Experimental results

CsNb3O8 (R-3m, rhombohedral R-3m) | measured | unit cell c = 43.15 Å
U3Bi4 (I-43d, Th3P4 type) | measured | unit cell a = 9.37 Å
YCrO3 (monoclinic perovskite) | measured | unit cell a = 7.61 Å, b = 7.54 Å, c = 7.61 Å
La3CrS6 (orthorhombic) | measured | unit cell a = 13.56 Å, b = 16.85 Å, c = 4.26 Å
Y0.0081U0.9919Be13 | measured | unit cell a = 10.25 Å
NiTe (NiAs type) | measured | unit cell a = 3.98 Å, c = 5.38 Å
RbMnF3 (Pm-3m, cubic perovskite) | measured | unit cell a = 4.25 Å
Sm(OH)2Cl (1s monoclinic) | measured | unit cell c = 6.74 Å
Y3Co13B2 (P6/mmm, 298 K) | measured | unit cell a = 5.01 Å, c = 10.85 Å
Y10.1B7C9.9 | measured | unit cell a = 11.27 Å, b = 11.16 Å, c = 23.57 Å
Ce5Si3 (I4/mcm, Cr5B3 type) | measured | unit cell a = 7.89 Å, c = 13.77 Å
PrNi2.2Ga2.8 (P6/mmm, CaCu5 type) | measured | unit cell a = 5.37 Å, c = 4.04 Å